Measured properties

| composition | static permittivity, experimental |
|---|---|
| Pb0.965La0.025Ti0.965Mn0.01O2.9525 (ceramic, tetragonal perovskite, poled ceramic, at 1 kHz, unclamped, perpendicular to poling axis, in the basal plane, 298 K) | 230 |
| MnWO4 (component eps11, at 5 to 500 kHz, 298 K) | 19.3 |
| SrTiO3 (film, perovskite, approximate, typical of thin films) | 120 |
| Al2O3 (ceramic, at 912 MHz, sintered, density 3.85 g/cm3, 372 K) | 9.29 |
| Mg2Al4Si5O18 (ceramic, cordierite, approximate, microwave frequency) | 4.5 |
| BaSO4 (principal axis III) | 7.63 |
| ZnSiP2 (in the basal plane) | 11.64 |
| Bi5Ti3FeO15 (Cmc21, film, Aurivillius, orthorhombic A21am, at 1 MHz, before fatigue cycling, 298 K) | 783 |